Measured properties

SrF2 (Fm-3m, fluorite, 77 K) | experimental | elastic constant C12 47 GPa
Fe3O4 (Fd-3m, magnetite, inverse spinel) | experimental | elastic constant C12 148 GPa
Cs (Im-3m, bcc, 78 K) | experimental | elastic constant C12 2.1 GPa
In (77 K) | experimental | elastic constant C12 41 GPa
LiF | experimental | elastic constant C12 47 GPa
Nb (298 K) | experimental | elastic constant C12 132 GPa
FeSO4(H2O)7 (monoclinic, 298 K) | experimental | elastic constant C12 21 GPa
Ni80P20 (amorphous, film, electroless film, transversely isotropic, axis 3 = growth direction, 303 K) | experimental | elastic constant C12 64 GPa
InAs (zincblende, 300 K) | experimental | elastic constant C12 45 GPa
GaAs (cubic) | experimental | elastic constant C12 54 GPa
Ti (hexagonal, 1073 K) | experimental | elastic constant C12 100 GPa
Mg1.82Fe0.18SiO4 (Fd-3m, ringwoodite, anhydrous) | experimental | elastic constant C12 118 GPa
Y (hexagonal, 293 K) | experimental | elastic constant C12 28 GPa
Cu0.81Zn0.19 (Fm-3m, A1, adiabatic, 298 K) | experimental | elastic constant C12 121 GPa
Ta (Im-3m, bcc) | experimental | elastic constant C12 158 GPa
UO2 (cubic, 298 K) | experimental | elastic constant C12 121 GPa
CsCl (298 K) | experimental | elastic constant C12 8.8 GPa
LiH (natural Li isotopes, adiabatic, 298 K) | experimental | elastic constant C12 15 GPa
YNi2B2C (300 K) | experimental | elastic constant C12 157 GPa
Bi (trigonal, 293 K) | experimental | elastic constant C12 25 GPa
Cu0.83Zn0.17 (α) | experimental | elastic constant C12 110 GPa
Ne (Fm-3m, fcc, 10 K) | experimental | elastic constant C12 0.9 GPa
NH4H2AsO4 (293 K) | experimental | elastic constant C12 8.6 GPa
NaI (Fm-3m, NaCl type, 298 K) | experimental | elastic constant C12 9.2 GPa